formula	linear thermal expansion coefficient (measured) [10⁻⁶/K]
Gd3Sc2Ga3O12 (Cr-doped laser crystal)	7.9
LiH (298 K)	32
LuAlO3 (perovskite, approximate literature average, along a)	12
SiO2 (quartz (trigonal), in the basal plane, 298 K)	13.67
Ru (along c, 400 K)	9.2
ScB2 (P6/mmm, AlB2 type, along a, 293 to 873 K)	6.8
SiO2 (quartz, mean over range including alpha-beta transition, 293 to 873 K)	23.7
ZrW2O8 (P213, α, 90 to 300 K)	-9.6
Zr (1000 K)	8.48
H2O (P63/mmc, ice Ih, 100 K)	10
Dy2O3 (293 K)	7.5
RbI (Fm-3m, NaCl type)	43
Y2O3 (300 K)	6.4
Al2O3 (rhombohedral)	6
Be (polycrystal, I-70A grade, slight BeO content)	11.3
NaCl (cubic)	41.1
W (bcc)	4.59
Zr (P63/mmc, polycrystal, α, hcp, randomly oriented grains, 293 K)	5.85
Ca5(PO4)3F (hexagonal, along c)	9.1
Co0.966W0.034 (90Co-10W by weight, well-annealed, provisional value, 750 K)	12.6
MgAl2O4 (Fd-3m, spinel, 2000 K)	11.7
NiCr2O4 (spinel, 1073 K)	7.3
Co (mean from room temperature to between 540 and 980 C)	12.2
BeO (ceramic)	7.8
BaGdCoCuO6 (double perovskite, oxygen-deficient (O6-delta), high-temperature range, may include chemical expansion, 873 to 1173 K)	12.8
SiO2 (β2 tridymite, mean from 25 C, includes lower transitions, 298 to 1273 K)	10.45
Os (hcp, 294 K)	5.76
BeO (ceramic, ceramic of density 2.80 g/cm3, 298 to 973 K)	8.4
Al2TiO5 (ceramic)	2
WC (hexagonal, along a, 298 K)	5
Cr2AlC (along c, 298 to 1073 K)	12
Au0.687Ag0.313 (273 to 373 K)	15.5